formula & method & unit cell \\
\hline
Ba2Sb (I4/mmm, La2Sb type) & experiment & a = 5.22 Å, c = 18.46 Å \\
Ca10(SiO4)3(SO4)3Cl2 (chlorellestadite, hexagonal, along c) & experiment & c = 6.85 Å \\
NaMgSO4F (monoclinic) & experiment & a = 6.67 Å, b = 8.59 Å, c = 7.05 Å \\
Pb0.97La0.03Zr0.52Ti0.48O3 (ceramic, tetragonal perovskite, doped 0.5 at% Nb2O5) & experiment & a = 4.07 Å, c = 4.16 Å \\
SnO (red high-temperature orthorhombic) & experiment & a = 5 Å, b = 5.72 Å, c = 11.2 Å \\
CaSnO3 (perovskite, cubic or pseudocubic cell) & experiment & a = 3.93 Å \\
Co(IO3)2 (P3, 298 K) & experiment & a = 10.96 Å, c = 5.08 Å \\
InSe (P63/mmc, β, exfoliated flakes) & experiment & a = 4 Å, c = 16.62 Å \\
KZnF3 (perovskite, cubic or pseudocubic cell) & experiment & a = 4.06 Å \\
LiMn2O4 (Fd-3m, spinel) & experiment & a = 8.24 Å \\
Ba4GeSb2Se11 (orthorhombic) & experiment & a = 9.37 Å, b = 25.85 Å, c = 8.8 Å \\
DyCrO3 (orthorhombic, Pbnm setting) & experiment & a = 5.26 Å, b = 5.52 Å, c = 7.55 Å \\
SiC (P63mc, 4H) & experiment & a = 3.07 Å, c = 10.12 Å \\
Cd2P2Se6 (rhombohedral) & experiment & a = 6.51 Å \\
MnSn(BO3)2 (R-3, tusionite, dolomite type) & experiment & a = 4.79 Å, c = 15.3 Å \\
RbSeH (rhombohedral, hexagonal cell, 298 K) & experiment & a = 5.37 Å, c = 10.43 Å \\